compound, source, melting point [K]
"ZrCl4 (polycrystal, above sublimation temperature, liquid unstable at 1 bar)", experimental, 710
P4 (III), experimental, 317
Ca3Si2O7 (incongruent), experimental, 1740
NiSb, experimental, 1420
"H2O (ice, at standard atmospheric pressure)", experimental, 273
Mg2SiO4, experimental, 2180
Ti, experimental, 1940
PbTl7, experimental, 607
CaTiO3 (perovskite), experimental, 2240
"CoSb3 (skutterudite, incongruent, peritectic decomposition)", experimental, 1150